Reported measurements

- AgFeSe2 (chalcopyrite): band gap (measured) 0.23 eV
- AlSb (indirect, 0 K): band gap (measured) 1.69 eV
- AlN (P63mc, wurtzite): band gap (measured) 6.25 eV
- AlAs (F-43m, zincblende, indirect, 4 K): band gap (measured) 2.22 eV
- Al2O3 (α, 300 K): band gap (measured) 8.8 eV
- ZnSe (direct): band gap (measured) 2.82 eV
- La3Ge2S8I: band gap (measured) 3.1 eV
- InN (hexagonal): band gap (measured) 0.67 eV
- PbSe (0 K): band gap (measured) 0.17 eV
- ZnIn2Te4 (indirect, unpolarized, reflection, 85 K): band gap (measured) 1.41 eV
- MnSe: band gap (measured) 2.5 eV
- GaN (bulk): band gap (measured) 3.5 eV
- Cs2TiBr6 (indirect): band gap (measured) 1.78 eV
- LiGaGe2Se6 (orthorhombic): band gap (measured) 2.35 eV
- GaAs0.6P0.4: band gap (measured) 1.81 eV
- CsInSiSnSe6: band gap (measured) 2.05 eV